compound, source, cohesive energy [kJ/mol]
"Rb (Im-3m, bcc, enthalpy of sublimation, 293.15 K)", lab-measured, 87.5
"Cu (fcc, sublimation enthalpy)", lab-measured, 337
Ga, lab-measured, 273.6
"Ga (heat of atomization at 25 C, 298 K)", lab-measured, 276
"Li (atomisation enthalpy at 25 C, 298 K)", lab-measured, 159.3
Mn (standard enthalpy of atomisation), lab-measured, 279
"MgH2 (atomisation enthalpy at 298 K, 298.15 K)", lab-measured, 658.3
Li (sublimation enthalpy), lab-measured, 161
"Os (enthalpy of formation of monatomic gas at 298 K, 298 K)", lab-measured, 790.2
YSb, lab-measured, 911
"Tc (atomisation enthalpy at 298.15 K, 298.15 K)", lab-measured, 677
Cr (0 K), lab-measured, 394.5
"Cr (enthalpy of atomisation, 298 K)", lab-measured, 397
"Ga (standard enthalpy of atomisation, 298 K)", lab-measured, 277
Pa (0 K), lab-measured, 569
Li (standard enthalpy of sublimation), lab-measured, 150.5
Rb (standard sublimation enthalpy), lab-measured, 86
Os (heat of atomisation), lab-measured, 791
"Na (standard enthalpy of vaporization to monatomic gas at 298 K, 298 K)", lab-measured, 107
NaCl (0 K), lab-measured, 638.3
Re (sublimation enthalpy), lab-measured, 778
"Cd (heat of atomization at 298 K, 298 K)", lab-measured, 113
"Tc (P63/mmc, hcp, standard enthalpy of atomisation at 298 K, 298 K)", lab-measured, 695
Pb (bulk heat of sublimation), lab-measured, 195